Experiment gives Al(OH)3 (at 589 nm, hydrargillite (gibbsite)) a birefringence of 0.023. Experiment gives Mg3Si4O10(OH)2 (at 589 nm, talc, mean birefringence) a birefringence of 0.05. Experiments find that ZnSiP2 (I-42d, at 2066 nm, 77 K) has a birefringence of 0.0065. Experiment gives P (at 520 nm, black phosphorus) a birefringence of 0.24. Experiments find that CaWO4 (I41/a, at 589 nm, scheelite) has a birefringence of 0.014. Experiments find that KAlSi3O8 (orthoclase, approximate, typical of natural crystals) has a birefringence of 0.007. Experiment gives Al2SiO5 (at 589 nm, kyanite, gamma minus alpha) a birefringence of 0.015. Experiments find that LiNbO3 (at 1064 nm, 298 K) has a birefringence of 0.084. Experiments find that Al2SiO5 (Pnma, sillimanite, natural gem material) has a birefringence of 0.019. Experiments find that MnCO3 (R-3c, rhodochrosite) has a birefringence of 0.21. Experiment gives ZnO (at 589 nm, zincite, natural crystal, 99.63% ZnO) a birefringence of 0.016. Experiments find that MgAlBO4 (at 589 nm, sinhalite) has a birefringence of 0.04. Experiments find that CuSiO3(H2O) (at 589 nm, dioptase) has a birefringence of 0.053.